{"formula": "FeTiO3.30 (film, octahedral Fe2+ site, epitaxial film, paramagnetic, for Fe, 298 K)", "source": "measured", "quadrupole splitting [mm/s]": 1.45}
{"formula": "Ir(NH3)5(NO2)Cl2 (for Ir)", "source": "measured", "quadrupole splitting [mm/s]": 0.7}
{"formula": "Al2Si2O5(OH)4 (kaolinite, dilute Fe3+ impurity, typical value, for Fe, 298 K)", "source": "measured", "quadrupole splitting [mm/s]": 0.52}
{"formula": "Y2Fe14B (16k1 site, for Fe, 298 K)", "source": "measured", "quadrupole splitting [mm/s]": 0.2}
{"formula": "Mg0.914Fe0.076Al1.999O4 (Fd-3m, spinel, Fe2+, smaller-splitting doublet; quenched from 1000 C, for Fe, 240 K)", "source": "measured", "quadrupole splitting [mm/s]": 1.38}
{"formula": "SnF4(BrF3) (for Sn)", "source": "measured", "quadrupole splitting [mm/s]": 1.3}
{"formula": "SnCo2O4 (Fd-3m, inverse spinel, Sn(IV) on B sites, for Sn)", "source": "measured", "quadrupole splitting [mm/s]": 1}
{"formula": "TeI4 (for Te, 80 K)", "source": "measured", "quadrupole splitting [mm/s]": 6}